Experiments find that Cd (for Hg, in the basal plane, 423 to 573 K) has a diffusion prefactor D0 of 0.21 cm²/s.
Experiments find that Ag (fcc, for Zn) has a diffusion prefactor D0 of 0.54 cm²/s.
Experiments find that Sn (for Au, along c) has a diffusion prefactor D0 of 0.0058 cm²/s.
Experiments find that Al (chemical diffusion, 0.015 at.% Be, for Be, 773 to 908 K) has a diffusion prefactor D0 of 52 cm²/s.
Experiments find that Si (interstitial solute, for He) has a diffusion prefactor D0 of 0.11 cm²/s.
Experiments find that Fe (polycrystal, γ, for Fe, 1443 to 1634 K) has a diffusion prefactor D0 of 0.49 cm²/s.
Experiments find that Ni0.524Ga0.476 (polycrystal, for Ga, 1083 to 1384 K) has a diffusion prefactor D0 of 0.0121 cm²/s.
Experiments find that Si (for B) has a diffusion prefactor D0 of 0.7 cm²/s.